| formula | bulk modulus [GPa], measured |
|---|---|
| (Mg2.79Fe0.03Ca0.19)(Mg0.38Fe0.30Al0.78Si0.52)Si3O12 (garnet, synthetic majoritic garnet, K' fixed at 4, 300 K) | 172 |
| NbO2 (tetragonal, isothermal, Hill average from single-crystal constants, 298 K) | 235 |